Experimental results

composition & method & electronic permittivity \\
\hline
PbSe & experiment & 24 \\
LiBr (from n squared) & experiment & 3.2 \\
SiC (table mostly at 300 K) & experiment & 6.7 \\
InP (low-frequency limit of interband (electronic) response) & experiment & 9.6 \\
InP (cubic) & experiment & 9.5 \\
GaN (P63mc, wurtzite, in the basal plane, 300 K) & experiment & 5.35 \\
C (diamond) & experiment & 5.7 \\
CoO (295 K) & experiment & 4.95 \\
GaAs (F-43m, zincblende, 300 K) & experiment & 10.6 \\
ZnGeP2 (along c) & experiment & 9.991 \\
KAlSi2O6 (leucite, at optical frequencies, natural mineral, along c) & experiment & 2.27 \\
Gd2O3 & experiment & 3.24 \\